Experimental results

## Tl2Ba2CuO6 (Tl-2201, self-flux grown, nominal oxygen content)
Lab-measured results
unit cell: a = 3.85 Å

## P2O5 (stable orthorhombic)
Lab-measured results
unit cell: a = 16.3 Å, b = 8.12 Å, c = 5.25 Å

## SnBi4Se7 (trigonal)
Lab-measured results
unit cell: a = 4.172 Å, c = 38.861 Å

## Cu1.12S (yarrowite)
Lab-measured results
unit cell: a = 3.8 Å, c = 67.26 Å

## Ca3(PO4)2 (whitlockite, natural crystal, minor Fe, Mg, Mn for Ca)
Lab-measured results
unit cell: a = 10.34 Å, c = 37 Å

## ZnS (F-43m, zincblende, 298 K)
Lab-measured results
unit cell: a = 5.411 Å

## Nb3CrAl2C (Fd-3m, eta (filled Ti2Ni type))
Lab-measured results
unit cell: a = 11.71 Å

## ZnMnCrO4 (I41/amd, tetragonal hausmannite type)
Lab-measured results
unit cell: a = 8.25 Å

## Al4Bi2O9
Lab-measured results
unit cell: a = 7.722 Å, b = 8.112 Å, c = 5.703 Å

## Cu2CoSn3S8 (cubic)
Lab-measured results
unit cell: a = 10.272 Å

## Tb2LiRuO6 (double perovskite)
Lab-measured results
unit cell: a = 5.308 Å, b = 5.684 Å, c = 7.536 Å

## K2(VO2)(PO4)
Lab-measured results
unit cell: a = 6.863 Å, b = 13.479 Å, c = 7.505 Å

## CsCB11H12 (I-43d, powder, β, 423 K)
Lab-measured results
unit cell: a = 15.149 Å

## PdAsSe (cobaltite type)
Lab-measured results
unit cell: a = 6.092 Å

## Zr0.83Ce0.17O2 (P42/nmc, ceramic, tetragonal, 298 K)
Lab-measured results
unit cell: a = 3.645 Å, c = 5.247 Å

## KN3 (tetragonal)
Lab-measured results
unit cell: a = 6.106 Å, c = 7.07 Å

## Al2CuMg (S' (orthorhombic), precipitate in Al alloy matrix)
Lab-measured results
unit cell: a = 4 Å, b = 9.2 Å, c = 7.1 Å

## ClO3F (powder, tetragonal, 83 K)
Lab-measured results
unit cell: a = 7.66 Å, c = 5.31 Å

## LaP (Fm-3m, rock-salt)
Lab-measured results
unit cell: a = 6.01 Å

## Al2Cu (Θ, tI12)
Lab-measured results
unit cell: a = 6.06 Å

## CO (P63/mmc, β, 63 K)
Lab-measured results
unit cell: c = 6.8 Å

## Fe (Im-3m, δ (bcc), 1728 K)
Lab-measured results
unit cell: a = 2.93 Å

## Mg3Al2Si3O12 (pyrope, synthetic end member)
Lab-measured results
unit cell: a = 11.459 Å

## Na4Ni(P3O9)2(H2O)6
Lab-measured results
unit cell: a = 9.186 Å, b = 8.02 Å, c = 6.838 Å

## MgWO4 (monoclinic)
Lab-measured results
unit cell: a = 4.68 Å, b = 5.66 Å, c = 4.92 Å

## InP (F-43m, B3)
Lab-measured results
unit cell: a = 5.847 Å

## Mn0.612N0.388 (η, f.c. tetragonal, 38.8 at.% N, face-centred tetragonal cell)
Lab-measured results
unit cell: a = 4.215 Å, c = 4.137 Å

## Mn1.368Fe1.632O4 (Fd-3m, spinel, 1523 K)
Lab-measured results
unit cell: a = 8.617 Å

## Pb28As15S50Cl (tsugaruite, orthorhombic, setting with c shortest)
Lab-measured results
unit cell: a = 15.179 Å, b = 38.195 Å, c = 8.075 Å

## SrNb4O11 (tetragonal)
Lab-measured results
unit cell: a = 52.5 Å, c = 7.88 Å

## PbWO4 (stolzite)
Lab-measured results
unit cell: a = 5.463 Å, c = 12.055 Å

## HPF6(H2O)6 (Im-3m, powder, body-centred cubic)
Lab-measured results
unit cell: a = 7.678 Å